Q: What static permittivity has been measured for Pb0.6Ba0.4Nb2O6 (ceramic, tungsten bronze, poled, eps33 at constant stress)?
A: 1500.

Q: What static permittivity has been measured for La0.65Ta0.35O1.85 (amorphous, film, approximate value, oxygen content from cation valences)?
A: 30.

Q: What static permittivity has been measured for (Ba0.98Sr0.02)4.2Sm9.2Ti18O54 (ceramic, at 4.8 GHz)?
A: 81.4.

Task: give the experimental result for BaTiO3 (tetragonal, single-domain, constant strain (clamped), along a, 298 K).
Answer: static permittivity 2000

Q: What static permittivity has been measured for Y3Fe5O12 (ceramic, garnet, at 10 GHz, commercial ceramic, slight porosity, 298 K)?
A: 15.4.

Q: What static permittivity has been measured for Bi6Zn2Ta4O21 (β, low-temperature phase (L-BZT), microwave frequency, approximate)?
A: 66.3.

Task: give the experimental result for LiF (at 1 MHz, 293 K).
Answer: static permittivity 9.27

Q: What static permittivity has been measured for Na2HAsO4(H2O)12 (along c)?
A: 5.28.

Task: give the experimental result for Ba0.4Sr0.6TiO3 (film, at 1 MHz, annealed film on LaAlO3, 300 K).
Answer: static permittivity 4660

Task: give the experimental result for Ba0.5Sr0.5TiO3 (ceramic, at 10 kHz, 298 K).
Answer: static permittivity 1748

Q: What static permittivity has been measured for KH2AsO4 (along a, 298 K)?
A: 62.

Task: give the experimental result for Ta2O5 (amorphous, film, anodic, at 0.1-50 kHz).
Answer: static permittivity 25

Q: What static permittivity has been measured for La5Mg3Ta3O18 (ceramic, microwave frequency)?
A: 22.5.

Task: give the experimental result for MoO3 (at 1 kHz).
Answer: static permittivity 17

Task: give the experimental result for RbH2AsO4 (constant stress (unclamped), along c).
Answer: static permittivity 27

Task: give the experimental result for Ba3MgTa1.8W0.1Ti0.1O9 (ceramic, at microwave frequencies).
Answer: static permittivity 22